Measured properties

When BaSi2O5 is measured, the melting point is 1426 °C.